Values from experiment

By experiment, one obtains for RhTe2 (low-temperature form) a superconducting temperature of 1.51 K.

Measurements on Sn (film, ultrathin film between insulating layers, cryogenically quenched) yield a superconducting temperature of 6 K.

By experiment, one obtains for GdBa2Cu3O7 (ceramic, orthorhombic, annealed in oxygen at 400 C, 22% porous) a superconducting temperature of 90 K.

By experiment, one obtains for Bi1.73Pb0.35Sr1.89Ca1.86Cu3O9.91 (zero resistance) a superconducting temperature of 105 K.

Measurements on Pb0.6Tl0.4 yield a superconducting temperature of 6 K.

By experiment, one obtains for Ti (bulk) a superconducting temperature of 0.39 K.

By experiment, one obtains for (Nb0.7Mo0.3)3Al (Pm-3n, Cr3Si type) a superconducting temperature of 8.3 K.

By experiment, one obtains for In0.90Tl0.10 (fct) a superconducting temperature of 3.28 K.

Measurements on YbGa1.26Si0.74 (P6/mmm, polycrystal, AlB2 type, onset, 90% of resistivity at 3 K, zero field) yield a superconducting temperature of 2.15 K.

By experiment, one obtains for Nb3Ga (Pm-3n, A15, highest value, near ideal stoichiometry) a superconducting temperature of 20.3 K.

By experiment, one obtains for ErBa2Cu4O8 (Cmmm, 124, maximum Tc) a superconducting temperature of 78 K.

Measurements on SrPt4Ge12 (Im-3, filled skutterudite) yield a superconducting temperature of 5.1 K.